Reported measurements

Measurements on UO2(NH2O)2(H2O)3 (103 K) yield a unit cell of a = 5.757 Å, b = 11.521 Å, c = 11.614 Å. By experiment, one obtains for TmCo3B2 (P6/mmm, 298 K) a unit cell of a = 4.999 Å. Measurements on InAs (F-43m, zincblende, 298 K) yield a unit cell of a = 6.048 Å. Measurements on La1.6Ba1.4CuO4.97 (P4/mbm, powder, tetragonal La2BaCuO5 type) yield a unit cell of a = 6.898 Å, c = 5.871 Å. By experiment, one obtains for Cu2ZnSiSe4 (orthorhombic) a unit cell of c = 6.44 Å. By experiment, one obtains for CeB(SiO4)O (P31, stillwellite) a unit cell of a = 6.85 Å, c = 6.7 Å. Measurements on Ca8Al4(Al4Si5)O12(OH)36(H2O)10 (vertumnite) yield a unit cell of a = 5.744 Å, b = 5.766 Å, c = 25.12 Å. Measurements on Lu2AlB6 (Y2ReB6 type) yield a unit cell of a = 8.987 Å, b = 11.334 Å.